Measured properties

Measurements on CoSbS (polycrystal, 3.1e+17 carriers per cm³, undoped, n-type, 300 K) yield a Seebeck coefficient of -565 μV/K.
By experiment, one obtains for Pt (older Pb reference scale, 1600 K) a Seebeck coefficient of -26.06 μV/K.
Measurements on Pd (600 K) yield a Seebeck coefficient of -19.06 μV/K.
By experiment, one obtains for NdS a Seebeck coefficient of -21.8 μV/K.
By experiment, one obtains for Mo (1000 K) a Seebeck coefficient of 17.4 μV/K.
By experiment, one obtains for Al65Cu20Ru15 (quasicrystal, 298 K) a Seebeck coefficient of 27 μV/K.
Measurements on La (orientation average, 80 K) yield a Seebeck coefficient of 0 μV/K.
By experiment, one obtains for Sb (in the basal plane, 273 K) a Seebeck coefficient of 46.8 μV/K.
Measurements on Zr (orientation average, 200 K) yield a Seebeck coefficient of 8.5 μV/K.
By experiment, one obtains for NbC0.759 a Seebeck coefficient of -2.1 μV/K.
Measurements on SnTe (p-type, hole density similar to 4e19 per cm3, approximate, 300 K) yield a Seebeck coefficient of 25 μV/K.
By experiment, one obtains for (Pb0.7Ca2Co0.3O3)(CoO2)1.62 (misfit layered, 298 K) a Seebeck coefficient of 165 μV/K.
By experiment, one obtains for PbSe (Fm-3m, polycrystal, rock-salt, n-type, Al-doped (0.5-3%), approximate, nearly constant for 1.78e19 to 3.96e19 carriers per cm3, 298 K) a Seebeck coefficient of -115 μV/K.
By experiment, one obtains for Co9S8 (700 K) a Seebeck coefficient of -25 μV/K.
By experiment, one obtains for Mo3Ge a Seebeck coefficient of -5.1 μV/K.
By experiment, one obtains for Sr (older Pb reference scale, 300 K) a Seebeck coefficient of 1.1 μV/K.
Measurements on Au (1000 K) yield a Seebeck coefficient of 3.85 μV/K.
Measurements on Mo (older Pb reference scale, 1600 K) yield a Seebeck coefficient of 12.42 μV/K.
By experiment, one obtains for Pt (100 K) a Seebeck coefficient of 4.29 μV/K.
Measurements on Sr8Al6Ga10Si30 (4.6e+21 carriers per cm³, type I clathrate, 298 K) yield a Seebeck coefficient of -10 μV/K.
Measurements on LaS1.489 (cation-deficient R3-xS4 phase, metallic conduction, 323 K) yield a Seebeck coefficient of -67 μV/K.
By experiment, one obtains for Mg17Al12 (γ, 120 K) a Seebeck coefficient of 2.5 μV/K.
By experiment, one obtains for TaSi2 a Seebeck coefficient of 14 μV/K.
By experiment, one obtains for ZrN0.85 a Seebeck coefficient of -5.2 μV/K.